Values from experiment

## NaH (298 K)
Measured results
density: 1.39 g/cm³

## Na2Ca2Al6Si9O30(H2O)8 (C2, mesolite)
Measured results
density: 2.25 g/cm³